Laboratory data

NpPd3 (Pm-3m, AuCu3 type, for Np) | measured | effective paramagnetic moment 2.7 μB
Fe2(SO4)3 (for Fe) | measured | effective paramagnetic moment 5.85 μB
TmSe0.32Te0.68 (for Tm) | measured | effective paramagnetic moment 4.61 μB
Co(NH4)2(SO4)2(H2O)6 (Tutton salt, for Co, along principal axis 2, 84.7 K) | measured | effective paramagnetic moment 3.61 μB
K3CoO4 (undiluted, oxygen content approximate, for Co, 193 K) | measured | effective paramagnetic moment 1.7 μB
Cs2ReF6 (moment at 300 K, for Re, 300 K) | measured | effective paramagnetic moment 3.32 μB
Yb3S4 (for Yb, 298 K) | measured | effective paramagnetic moment 3.36 μB
Zn0.999981Mn0.000019 (polycrystal, 19 ppm Mn, annealed 24 h at 200 C, for Mn) | measured | effective paramagnetic moment 4.54 μB
Mn(OH)2 (for Mn) | measured | effective paramagnetic moment 6.06 μB
GdAl2 (for Gd) | measured | effective paramagnetic moment 7.94 μB
Dy (Curie-Weiss fit above 250 K, for Dy) | measured | effective paramagnetic moment 10.83 μB
Nd (for Nd) | measured | effective paramagnetic moment 3.64 μB